Reported measurements

| formula | activation energy of diffusion [eV], lab-measured |
|---|---|
| Be (P63/mmc, hcp, for Be, along c) | 1.7 |
| Si (intrinsic, double-negative-vacancy component, for P) | 4.4 |
| Cu (fcc, for Zn) | 2 |
| Pb (for Pb) | 1.1 |
| SiO2 (amorphous, first of two listed sets, D0 8.2e-10 cm2/s, for Au) | 0.8 |
| Si (probably for positively charged H, for H) | 0.48 |
| Fe (γ (austenite), for C) | 1.4 |
| RbF (only one region observed, trapping at vacancies likely, for Kr) | 1.4 |
| Fe (Im-3m, α (bcc), for Fe) | 2.6 |
| Cu (for Zn) | 1.8 |
| Si (interstitial diffusion, for O, 1573 K) | 2.4 |
| CdTe (first mechanism, hindered by increasing Cd pressure, for Ga) | 1.5 |
| Cu2O (polycrystal, for Cu, 1070 to 1270 K) | 1.6 |
| Ag (tracer, for Cd) | 1.8 |
| NaCl (approximate, tracer diffusion into essentially pure crystals, for Zn) | 1 |
| Fe91Zr9 (amorphous, relaxed (pre-annealed) amorphous alloy, for Fe) | 1.5 |
| PbSe (doped with 0.5 mol% Bi2Se3, for Pb) | 1.6 |
| Ge (for P) | 2.5 |
| Fe (α, for Fe) | 2.6 |
| MgO (for O, 1023 to 1273 K) | 1.3 |
| Si (intrinsic, neutral plus positive vacancy terms, for In) | 4.2 |
| Cu (Fm-3m, fcc, self-diffusion, sum of vacancy formation and migration energies, for Cu) | 2.1 |
| MgO (for Ni, 1273 to 2123 K) | 2.1 |
| Si (for Ga) | 4.1 |
| Al (lattice diffusion, for Al) | 1.4 |
| ZnSe (for Cu, 473 to 843 K) | 0.56 |
| ScH1.9 (for H, 593 to 903 K) | 0.42 |
| Pd (fcc, dilute limit, for D) | 0.21 |
| Fe (bcc, activation enthalpy of Snoek relaxation, interstitial solute jumps, for N) | 0.76 |
| KCl (saturation diffusion coefficient, for Eu, 691 to 823 K) | 1.3 |
| Ti0.99Sn0.01 (β, for Sn, 1277 to 1523 K) | 0.66 |
| Cu (self-diffusion, for Cu) | 2.1 |